Reported measurements

Q: What melting point has been measured for SmF3?
A: 1306 °C.

Q: What melting point has been measured for Tb3Ga5O12 (Ia-3d, garnet)?
A: 1725 °C.

Q: What melting point has been measured for Pb3O2Br2?
A: 709 °C.

Q: What melting point has been measured for TiO2 (P42/mnm, rutile)?
A: 1875 °C.

Q: What melting point has been measured for Na3AlF6 (cryolite)?
A: 998 °C.

Q: What melting point has been measured for SmI2?
A: 520 °C.

Task: give the experimental result for Ni(NO3)2(H2O)6.
Answer: melting point 56 °C

Task: give the experimental result for KLiWO4.
Answer: melting point 632 °C